Laboratory data

Q: What density has been measured for GaTlSnS4 (β, cubic, from X-ray cell)?
A: 4.7 g/cm³.

Task: give the experimental result for TlMnF3 (Pm-3m, cubic perovskite).
Answer: density 6.8 g/cm³

Q: What density has been measured for Mg2SiO4 (forsterite)?
A: 3.2 g/cm³.

Q: What density has been measured for Ag (approximate value)?
A: 10 g/cm³.

Task: give the experimental result for CaTiSiO5 (sphene, natural, near-ideal composition).
Answer: density 3.5 g/cm³

Q: What density has been measured for Eu2SiS4 (monoclinic, calculated from X-ray cell)?
A: 4.6 g/cm³.

Task: give the experimental result for KMg3AlSi3O10(OH)2 (phlogopite, specific gravity).
Answer: density 2.8 g/cm³

Task: give the experimental result for Au2Mn (I4/mmm, powder, body-centred tetragonal).
Answer: density 15 g/cm³